Measured properties

## Li2AuSn (fcc, 16 atoms per cell)
Experimental results
unit cell: a = 6.44 Å

## Au0.5Ag0.5 (annealed at 873 K, 298 K)
Experimental results
unit cell: a = 4.08 Å

## AgPb9Sb8.8As4.2S29 (monoclinic)
Experimental results
unit cell: a = 17.64 Å, b = 18.46 Å, c = 3.97 Å

## GaDy3S6 (orthorhombic)
Experimental results
unit cell: a = 10.47 Å, b = 13.22 Å, c = 6.45 Å

## NbB (δ, orthorhombic)
Experimental results
unit cell: a = 3.3 Å, b = 8.72 Å, c = 3.17 Å

## TiN (fcc)
Experimental results
unit cell: a = 4.23 Å

## NH4PaF6
Experimental results
unit cell: a = 8.03 Å, b = 11.9 Å, c = 5.84 Å

## Ca10(PO4)6Cl2 (chlorapatite, hexagonal cell)
Experimental results
unit cell: a = 9.64 Å, c = 6.78 Å

## U (Im-3m, γ, bcc, 1123 K)
Experimental results
unit cell: a = 3.54 Å

## TeO2 (tellurite)
Experimental results
unit cell: a = 5.5 Å, c = 5.59 Å

## HfGa3 (I4/mmm, TiAl3 type (DO22))
Experimental results
unit cell: a = 3.88 Å

## MoOCl3 (tetragonal)
Experimental results
unit cell: a = 10.76 Å, c = 3.95 Å

## PbFCl (P4/nmm, matlockite)
Experimental results
unit cell: a = 4.09 Å, c = 7.21 Å

## CuGdPbS3
Experimental results
unit cell: a = 3.86 Å, b = 13.24 Å, c = 10.26 Å

## Sm2CoRuO6 (double perovskite)
Experimental results
unit cell: a = 5.38 Å, b = 5.74 Å, c = 7.67 Å

## CrB (TlI type, Amma setting)
Experimental results
unit cell: a = 2.93 Å, b = 2.97 Å, c = 7.86 Å

## Al2O3 (γ)
Experimental results
unit cell: a = 7.89 Å

## ZrO2 (Fm-3m, fluorite, 298 K)
Experimental results
unit cell: a = 5.09 Å

## CrI3 (hexagonal CrCl3 type)
Experimental results
unit cell: a = 6.86 Å, c = 19.88 Å

## FeOCl (FeOCl type)
Experimental results
unit cell: b = 3.31 Å

## Lu5Ni19B6 (P6/mmm, 298 K)
Experimental results
unit cell: a = 4.94 Å

## Cr3O4 (tetragonal)
Experimental results
unit cell: c = 7.5 Å

## TlMnF3 (Pm-3m, cubic perovskite, 298 K)
Experimental results
unit cell: a = 4.25 Å

## Ag3Mo15Se19 (R-3c, In2Mo15Se19 type, low temperature)
Experimental results
unit cell: a = 9.91 Å, c = 57.07 Å